- Na2S(H2O)9 (P4122, tetragonal): unit cell (lab-measured) a = 9.331 Å, c = 12.85 Å
- Ni0.63Ge0.37 (P63/mmc, NiAs type): unit cell (lab-measured) c = 5.046 Å
- F (α, mC8, 4.2 K): unit cell (lab-measured) a = 5.5 Å, c = 7.28 Å
- CeCdIn (P63/mmc, CaIn2 type): unit cell (lab-measured) a = 4.943 Å, c = 7.809 Å
- V2C (β', hexagonal, ordered phase, quenched from 1800 K): unit cell (lab-measured) a = 4.997 Å, c = 4.568 Å
- Ag2S (α, monoclinic): unit cell (lab-measured) a = 4.23 Å
- MnWO4 (monoclinic): unit cell (lab-measured) a = 4.84 Å, b = 5.76 Å, c = 4.97 Å
- Ni2SiO4 (spinel): unit cell (lab-measured) a = 8.045 Å
- MnMg6O8 (ordered defect NaCl superlattice, cubic): unit cell (lab-measured) a = 8.38 Å
- Fe7W6 (hR13, hexagonal axes): unit cell (lab-measured) a = 4.76 Å
- K2Ba7Si16O40 (Eu2+-activated phosphor host): unit cell (lab-measured) a = 32.046 Å, b = 7.705 Å, c = 8.224 Å
- Al2SiO5 (andalusite): unit cell (lab-measured) a = 7.79 Å, b = 7.9 Å, c = 5.55 Å